Laboratory data

- GaN (direction not distinguished): electronic permittivity (lab-measured) 5.3
- InAs (F-43m, zincblende): electronic permittivity (lab-measured) 12
- ZnO: electronic permittivity (lab-measured) 3.8
- CuInTe2 (I-42d, chalcopyrite): electronic permittivity (lab-measured) 9.2
- SrTiO3 (from n squared): electronic permittivity (lab-measured) 6.2
- Lu2O3: electronic permittivity (lab-measured) 4
- Na0.52Ca0.48Al1.48Si2.52O8 (plagioclase, var. andesine, at optical frequencies): electronic permittivity (lab-measured) 2.4
- NiO (Fm-3m, cubic): electronic permittivity (lab-measured) 4.8
- RbI (square of refractive index, labelled sodium D line): electronic permittivity (lab-measured) 2.6
- SnS (along a, 298 K): electronic permittivity (lab-measured) 14
- Sc2O3 (square of refractive index): electronic permittivity (lab-measured) 4
- MnO: electronic permittivity (lab-measured) 4.3
- RbBr (square of refractive index): electronic permittivity (lab-measured) 2.3
- Na0.52Ca0.48Al1.48Si2.52O8 (plagioclase, optical frequencies, natural mineral): electronic permittivity (lab-measured) 2.4
- KBr: electronic permittivity (lab-measured) 2.4
- Sc2O3 (square of refractive index): electronic permittivity (lab-measured) 4